Cs4CaV10O28(H2O)12 (at 589 nm, greatest principal value) was studied experimentally, and its refractive index equals 1.87.
Ca4B10O19(H2O)7 (at 589 nm, priceite) was studied experimentally, and its refractive index equals 1.59.
As measured, GaAs (at 60 nm) is found to have a refractive index of 1.058.
As measured, Na4B10O17(H2O)7 (at 589 nm, ezcurrite, triclinic) is found to have a refractive index of 1.507.
As measured, PbF2 (at 1000 nm) is found to have a refractive index of 1.75.
As measured, As2O3 (at 589 nm, arsenolite) is found to have a refractive index of 1.755.
K2Pb2Si2O7 (at 589 nm, in the basal plane) was studied experimentally, and its refractive index equals 1.93.
As measured, Ba2NaNb5O15 (at 632.8 nm, orthorhombic, middle principal value, 303 K) is found to have a refractive index of 2.324.
SiO2 (amorphous, film, thermally grown oxide, approximate) was studied experimentally, and its refractive index equals 1.46.
Na5Al3F14 (film, at 500 nm, chiolite) was studied experimentally, and its refractive index equals 1.35.
Y3Al5O12 (Ia-3d, at 589 nm, garnet, undoped, colorless) was studied experimentally, and its refractive index equals 1.832.
As measured, ZnTe (film, at 1500 nm) is found to have a refractive index of 2.79.
MnSO4(H2O)4 (at 589 nm, monoclinic, middle principal value) was studied experimentally, and its refractive index equals 1.518.
BeMg3Al8O16 (at 589 nm, taaffeite, single value) was studied experimentally, and its refractive index equals 1.721.
ZnS (F-43m, at 550 nm, zincblende, mean refractive index) was studied experimentally, and its refractive index equals 2.37.
As measured, C (Fd-3m, at 2500 nm, diamond, type IIa) is found to have a refractive index of 2.382.
As measured, FePO4 (Pnma, at 589 nm, heterosite, natural mineral, may contain Mn, least principal value) is found to have a refractive index of 1.86.
Ca3Al2Si3O12 (at 589 nm, grossular, synthetic end member) was studied experimentally, and its refractive index equals 1.734.
ZnO (P63mc, at 589 nm, zincite, natural gem-quality mineral, trace Mn, in the basal plane) was studied experimentally, and its refractive index equals 2.013.
As measured, Mg3Si4O10(OH)2 (at 589 nm, talc, triclinic, least principal value) is found to have a refractive index of 1.545.
CaSiO3 (P21/c, at 589 nm, α, monoclinic S3_3 type, least principal value) was studied experimentally, and its refractive index equals 1.6177.
As measured, Si (at 2000 nm) is found to have a refractive index of 3.5.
CdS (at 3390 nm, along c) was studied experimentally, and its refractive index equals 2.292.
RbCl (at 200 nm) was studied experimentally, and its refractive index equals 1.738.